{"formula": "Na2Co5Mo4Cl4O16 (C2/m, shortest of several, for Na-Cl)", "source": "experimental", "bond length [Å]": 3}
{"formula": "Cu2GeO4 (I41/amd, hausmannite type, for Ge-O)", "source": "experimental", "bond length [Å]": 1.8}
{"formula": "Ba3Si4Nb6O26 (P-62m, for Nb-O)", "source": "experimental", "bond length [Å]": 1.9}
{"formula": "NaBr (Fm-3m, NaCl type, for Na-Br)", "source": "experimental", "bond length [Å]": 3}
{"formula": "LaOCl (P4/nmm, PbFCl type, single M-Cl bond, for La-Cl)", "source": "experimental", "bond length [Å]": 3.1}
{"formula": "Be2AsO4(OH) (average in other of two BeO4 groups, for Be-O)", "source": "experimental", "bond length [Å]": 1.6}
{"formula": "Zr(SO4)2(H2O) (P-1, γ, S(2)-O(6), for S-O)", "source": "experimental", "bond length [Å]": 1.5}
{"formula": "Bi2Mo3O12 (powder, ordered defect scheelite, Mo(1)-O(4) bond, for Mo-O)", "source": "experimental", "bond length [Å]": 1.7}